compound & method & thermal conductivity [W/(cm K)] \\
\hline
Al2O3 (ceramic, Al23 HF grade) & experiment & 0.35 \\
Bi2(SnO3)3 (specimen density 7.64 g/cm3, 408.3 K) & experiment & 0.0235 \\
Sb (polycrystal, coarse-grained, 273 K) & experiment & 0.2452 \\
UB4 (tetragonal, mean value) & experiment & 0.268 \\
Er (provisional value, along c, 298.2 K) & experiment & 0.184 \\
Si (100 K) & experiment & 8.8 \\
Nb (1000 K) & experiment & 0.644 \\
GaN (approximate value) & experiment & 2 \\
Sc (hexagonal close packed, 298 K) & experiment & 0.158 \\
Nb (1400 K) & experiment & 0.665 \\
TiC (sample density 4.77 g/cm3, 296.2 K) & experiment & 0.322 \\
Al2O3 (90 K) & experiment & 6.4 \\
ZrSiO4 (zircon, natural crystal with some impurity, in the basal plane, 318.7 K) & experiment & 0.0401 \\
C (diamond, type I, 300 K) & experiment & 8.95 \\
PuO2 (corrected to 100% density, 573 K) & experiment & 0.06 \\
Si (Fd-3m, diamond, 300 K) & experiment & 1.31 \\
Mg (at least 99.9% pure, 800 K) & experiment & 1.46 \\
MgB2 (approximate value, 30 K) & experiment & 0.11 \\
W (residual resistivity ratio 300, 300 K) & experiment & 1.76 \\
BaTi2O5 (359.1 K) & experiment & 0.0304 \\
Cr (high-purity, 600 K) & experiment & 0.807 \\
H2O (ice, 173 K) & experiment & 0.037 \\
Ti (high-purity, 1000 K) & experiment & 0.207 \\
Al2O3 (R-3c, corundum, ruby, lightly Cr-doped, 77 K) & experiment & 10 \\